Experimental results

According to lab measurements, GaN (acceptor, Ga site, from e-A0 photoluminescence, for Mg, 35 K) has a defect level above the valence band of 220 meV.